Laboratory data

compound	linear thermal expansion coefficient (experimental) [10⁻⁶/K]
VC (297 to 2198 K)	6.8